Experimental results

Pd5As (monoclinic) was studied experimentally, and its monoclinic angle β equals 99 °. As measured, MgCl2(H2O)6 (bischofite) is found to have a monoclinic angle β of 94 °.